{"formula": "LiNbO3 (at 1064 nm, d33, congruent composition, corrected for multiple reflections)", "source": "measured", "second-harmonic coefficient [pm/V]": 25.2}
{"formula": "LiTaO3 (at 1064 nm, d22)", "source": "measured", "second-harmonic coefficient [pm/V]": 2}
{"formula": "RbTiOPO4 (mm2, d31, fundamental 1064 nm where available)", "source": "measured", "second-harmonic coefficient [pm/V]": 2}
{"formula": "SiC (at 1064 nm, hexagonal, d31)", "source": "measured", "second-harmonic coefficient [pm/V]": 8.6}
{"formula": "LiIO3 (at 1064.2 nm, α, d33, absolute value, from ratio to d31)", "source": "measured", "second-harmonic coefficient [pm/V]": 4.6}
{"formula": "KNbO3 (at 1060 nm, orthorhombic, d33, 298 K)", "source": "measured", "second-harmonic coefficient [pm/V]": -19.5}
{"formula": "Ba2NaNb5O15 (at 1060 nm, d33)", "source": "measured", "second-harmonic coefficient [pm/V]": -18.2}
{"formula": "Ag3AsS3 (proustite, d22)", "source": "measured", "second-harmonic coefficient [pm/V]": 13.4}
{"formula": "NH4H2PO4 (at 825 nm, d36)", "source": "measured", "second-harmonic coefficient [pm/V]": 0.66}
{"formula": "BaB2O4 (at 1060 nm, β, d22, sign undetermined)", "source": "measured", "second-harmonic coefficient [pm/V]": 2}
{"formula": "BaTiO3 (tetragonal, d33)", "source": "measured", "second-harmonic coefficient [pm/V]": -5.4}
{"formula": "BaTiO3 (at 1064 nm, d33, 4mm phase)", "source": "measured", "second-harmonic coefficient [pm/V]": 6.8}
{"formula": "LiNbO3 (at 1064 nm, d31, absolute value, congruent (Li/Nb = 0.946))", "source": "measured", "second-harmonic coefficient [pm/V]": 4.6}
{"formula": "Se (at 10600 nm, d11)", "source": "measured", "second-harmonic coefficient [pm/V]": 96.3}
{"formula": "Se (at 10600 nm, d11, approximate)", "source": "measured", "second-harmonic coefficient [pm/V]": 100}
{"formula": "LiH2PO3 (at 1064 nm, d31, relative to quartz d11)", "source": "measured", "second-harmonic coefficient [pm/V]": 0.035}
{"formula": "LiB3O5 (d31)", "source": "measured", "second-harmonic coefficient [pm/V]": 0.67}
{"formula": "KNbO3 (at 1064 nm, d32)", "source": "measured", "second-harmonic coefficient [pm/V]": 11.34}
{"formula": "Ba2NaNb5O15 (at 1064 nm, d32)", "source": "measured", "second-harmonic coefficient [pm/V]": 12}
{"formula": "AlPO4 (at 1058 nm, trigonal, d11)", "source": "measured", "second-harmonic coefficient [pm/V]": 0.35}
{"formula": "Ge0.157Si0.843O2 (amorphous, at 1064 nm, d33, induced by poling under 193 nm UV, not intrinsic)", "source": "measured", "second-harmonic coefficient [pm/V]": 3.4}
{"formula": "CdHg(SCN)4 (at 1060 nm, tetragonal, d36)", "source": "measured", "second-harmonic coefficient [pm/V]": 1.52}
{"formula": "KNbO3 (at 1060 nm, d15)", "source": "measured", "second-harmonic coefficient [pm/V]": -12.4}
{"formula": "LiTaO3 (d31)", "source": "measured", "second-harmonic coefficient [pm/V]": -0.85}
{"formula": "LiNbO3 (trigonal, d31)", "source": "measured", "second-harmonic coefficient [pm/V]": -4.3}
{"formula": "ZnTe (at 1058 nm, d14)", "source": "measured", "second-harmonic coefficient [pm/V]": 83.2}
{"formula": "InAs (F-43m, at 1058 nm, zincblende, d14)", "source": "measured", "second-harmonic coefficient [pm/V]": 364}
{"formula": "LiTaO3 (R3c, at 1060 nm, d33, congruent composition)", "source": "measured", "second-harmonic coefficient [pm/V]": 14}
{"formula": "LiKSO4 (at 694.3 nm, hexagonal, d31)", "source": "measured", "second-harmonic coefficient [pm/V]": 0.38}
{"formula": "AgGaSe2 (at 10600 nm, d36)", "source": "measured", "second-harmonic coefficient [pm/V]": 33.1}
{"formula": "KH2PO4 (at 694.3 nm, orthorhombic, d24, phase below -150 C)", "source": "measured", "second-harmonic coefficient [pm/V]": 0.38}
{"formula": "LiNbO3 (at 1064 nm, d33, Li/Nb = 1.083, relative to quartz d11)", "source": "measured", "second-harmonic coefficient [pm/V]": -29.8}